Laboratory data

[experimental] Al2O3 (ceramic, at 1 MHz, 99% pure, 298 K): static permittivity = 9
[experimental] LiTaO3 (trigonal 3m, unclamped, along c): static permittivity = 45
[experimental] BaTiO3 (ceramic, initial permittivity at 1 MHz, 298 K): static permittivity = 1400
[experimental] ZnO (P63mc, wurtzite, bulk, in the basal plane): static permittivity = 7.77
[experimental] ZnS (eps11, clamped, at 10 kHz, 77 K): static permittivity = 8.08
[experimental] Li2Mg3TiO6 (ceramic, microwave frequency, about 92% dense, not porosity-corrected): static permittivity = 13.61
[experimental] LiGaO2 (along c): static permittivity = 8.5
[experimental] BiKTi2O6 (tetragonal, along c, 298 K): static permittivity = 500
[experimental] GaAs (at 10 GHz, high resistivity, 298 K): static permittivity = 13
[experimental] Si (below 1 kHz, 298 K): static permittivity = 11.68
[experimental] Pb3MgNb2O9 (at 1 kHz): static permittivity = 5500
[experimental] TiO2 (film): static permittivity = 30
[experimental] AlN (ceramic, at 1 MHz, sintered with yttria): static permittivity = 8.6
[experimental] Sr3MgNb2O9 (ceramic, perovskite, 2 mol% Mn added, at 10.3 GHz): static permittivity = 33
[experimental] CdTe (F-43m, zincblende): static permittivity = 10.7
[experimental] SrTiO3 (ceramic, approximate): static permittivity = 300